Researchers measured Na2NiCoF7 (weberite type) and found that its Curie-Weiss temperature is -88 K.
Researchers measured YMn2Zn17.64In2.36 (intrinsic pyrochlore-lattice Mn, extrapolated to zero excess Mn) and found that its Curie-Weiss temperature is -11 K.
When UAl7.5Cu4.5 (I4/mmm, ThMn12 type, Curie-Weiss fit 40 to 180 K) is measured, the Curie-Weiss temperature is -138 K.
Researchers measured Er2RhSi3 (AlB2-derived hexagonal) and found that its Curie-Weiss temperature is 6 K.
When CoI2 is measured, the Curie-Weiss temperature is 0 K.
Researchers measured Co (paramagnetic Curie temperature, extrapolated from above Tc) and found that its Curie-Weiss temperature is 1428 K.
When NdPt4Ge12 (Im-3, filled skutterudite) is measured, the Curie-Weiss temperature is -31 K.
Researchers measured MgCr2O4 and found that its Curie-Weiss temperature is -350 K.
When UAsTe (I4/mmm, UGeTe type) is measured, the Curie-Weiss temperature is -95 K.
Researchers measured Ba2LiOsO6 (Fm-3m, double perovskite) and found that its Curie-Weiss temperature is -40 K.
When GdB6 is measured, the Curie-Weiss temperature is -50 K.
When Pr is measured, the Curie-Weiss temperature is -21 K.